Measured properties

compound, source, formation enthalpy [kcal/mol]
SiO2 (amorphous), measured, -216
"NH4Cl (solid, 298 K)", measured, -75
Ho2O3 (298 K), measured, -450
MoO2 (291 K), measured, -130
KBr, measured, -97
"CoS2 (cattierite, 298 K)", measured, -32
"TaC0.507 (recalculated with newer Ta2O5 formation heat, 298 K)", measured, -25
"Ni3Ti (hexagonal, 298 K)", measured, -34
NbO (298 K), measured, -97
NbBr5 (298 K), measured, -132
"CoO (amorphous, 298 K)", measured, -50
BaS4O6(H2O)2 (298 K), measured, -554
CrCl2 (298 K), measured, -97
HfCl4, measured, -239
"Al6Si2O13 (mullite, 298 K)", measured, -1630
"NH4HF2 (solid, 298 K)", measured, -192